Experimental results

compound & method & melting point [°C] \\
\hline
Ag0.279Zn0.721 & experiment & 632 \\
SnI4 (in SnI4 + TeI reaction product mixture) & experiment & 144 \\
H3PO3 & experiment & 70.1 \\
S2O7 & experiment & 0 \\
Li2TiO3 & experiment & 1547 \\
Pd4S (incongruent (peritectic)) & experiment & 761 \\
ThO2 (fcc) & experiment & 3250 \\
LiNH2 (tetragonal) & experiment & 380 \\
ZrN (Fm-3m, NaCl type) & experiment & 2950 \\
MnO (Fm-3m, NaCl type) & experiment & 1790 \\
LaIn2 (incongruent, peritectic) & experiment & 1153 \\
CuTe (vulcanite, incongruent) & experiment & 367 \\
AlCl3 (under 1700 mm Hg pressure) & experiment & 193 \\
AgAsS2 & experiment & 419 \\
CrO3 (Ama2, orthorhombic) & experiment & 198 \\
BaAl2O4 (nepheline type) & experiment & 1827 \\